- YBa2Cu3O6.38 (plane Cu2 ordering): Néel temperature (experimental) 245 K